{"formula": "CaF2 (Fm-3m, fluorite, 200 K)", "source": "measured", "static permittivity": 6.53}
{"formula": "La2BaZnO5 (ceramic, microwave frequency)", "source": "measured", "static permittivity": 20.3}
{"formula": "Zn0.3Co0.7TiO3 (R-3, ceramic, ilmenite, microwave frequency, approximate value, sintered at 1150 C)", "source": "measured", "static permittivity": 23}
{"formula": "BeO (ceramic, at 9.3 GHz, 298 K)", "source": "measured", "static permittivity": 6.77}
{"formula": "Si3N4 (ceramic, at 1 MHz)", "source": "measured", "static permittivity": 8.1}
{"formula": "CaSiO3 (ceramic, α, microwave frequency)", "source": "measured", "static permittivity": 6.82}
{"formula": "CdSe (clamped, in the basal plane, 298 K)", "source": "measured", "static permittivity": 9.53}
{"formula": "GdW0.5Ti1.5O6 (ceramic, microwave frequency)", "source": "measured", "static permittivity": 37.9}